{"formula": "La3Ga5SiO14 (P321, langasite, 1224 K)", "source": "experimental", "elastic constant C44 [GPa]": 47.7}
{"formula": "CsF (Fm-3m, NaCl structure)", "source": "experimental", "elastic constant C44 [GPa]": 7.03}